Values from experiment

Task: give the experimental result for Zn (film, electrodeposited).
Answer: resistivity 6.6 μΩ cm

Q: What resistivity has been measured for Al (373 K)?
A: 3.86 μΩ cm.

Task: give the experimental result for CoSi2 (film, typical polycrystalline film, 100-300 nm thick).
Answer: resistivity 18 μΩ cm

Q: What resistivity has been measured for Cr3C2 (film, deposited film, may depend on deposition, 293 K)?
A: 75 μΩ cm.

Q: What resistivity has been measured for Cu (commercial purity, 293 K)?
A: 1.7 μΩ cm.

Q: What resistivity has been measured for Cr (electrical conductivity, 873 K)?
A: 43.29 μΩ cm.

Task: give the experimental result for Au0.975Ge0.025 (disordered solid solution).
Answer: resistivity 13.25 μΩ cm

Q: What resistivity has been measured for Mg (293 K)?
A: 4.2 μΩ cm.

Q: What resistivity has been measured for SrVO3 (film, perovskite, low-defect film grown by molecular beam epitaxy, 298 K)?
A: 32 μΩ cm.

Q: What resistivity has been measured for TiSi (orthorhombic)?
A: 39 μΩ cm.

Task: give the experimental result for Mg (hexagonal, in the basal plane, 273 K).
Answer: resistivity 4.18 μΩ cm

Q: What resistivity has been measured for Ga (at standard temperature, along c)?
A: 55.5 μΩ cm.

Task: give the experimental result for Mn1.075Sb (P63/mmc, NiAs type, at the Curie temperature, 516 K).
Answer: resistivity 252 μΩ cm

Task: give the experimental result for La.
Answer: resistivity 61 μΩ cm

Task: give the experimental result for CrB (293 K).
Answer: resistivity 67 μΩ cm

Q: What resistivity has been measured for MoB (δ, tetragonal)?
A: 50 μΩ cm.

Q: What resistivity has been measured for Fe (ingot iron, typical value, 298 K)?
A: 9.7 μΩ cm.

Q: What resistivity has been measured for ZrC0.82 (polycrystal, pressed and sintered, 298 K)?
A: 123.6 μΩ cm.

Task: give the experimental result for Tl (polycrystal, 373.2 K).
Answer: resistivity 22.8 μΩ cm

Q: What resistivity has been measured for TiB2 (hexagonal)?
A: 10 μΩ cm.

Task: give the experimental result for Ni (298 K).
Answer: resistivity 6.89 μΩ cm

Task: give the experimental result for Ni0.799Fe0.170Mo0.031 (79 wt% Ni, 5 wt% Mo supermalloy).
Answer: resistivity 60 μΩ cm

Task: give the experimental result for Tb (residual resistivity subtracted, 295 K).
Answer: resistivity 111 μΩ cm

Task: give the experimental result for Pd (Fm-3m, fcc, 295 K).
Answer: resistivity 10.55 μΩ cm